Values from experiment

[lab-measured] C (Fd-3m, diamond, hydrogen-terminated surface, not bare): electron affinity = -1.3 eV
[lab-measured] C (diamond, 298 K): electron affinity = 0.9 eV
[lab-measured] MgO (Fm-3m, NaCl type): electron affinity = 0.7 eV
[lab-measured] C ((111) face, diamond, B-doped, hydrogen-terminated): electron affinity = -0.9 eV
[lab-measured] Ne (Fm-3m, fcc): electron affinity = -1.4 eV
[lab-measured] GaN (P63mc, wurtzite, 298 K): electron affinity = 4.1 eV
[lab-measured] SiC (P63mc, 6H): electron affinity = 3.45 eV
[lab-measured] SnO (film, printed film about 4 nm thick): electron affinity = 3.8 eV
[lab-measured] BaSnO3: electron affinity = 3.91 eV
[lab-measured] InAs (vacuum-cleaved surface, earlier measurement): electron affinity = 4.9 eV
[lab-measured] Zn2SnO4: electron affinity = 4.33 eV
[lab-measured] Se (298 K): electron affinity = 4.23 eV